Values from experiment

compound, source, unit cell
"EuPr2Se4 (I-43d, Th3P4 type)", experimental, a = 8.987 Å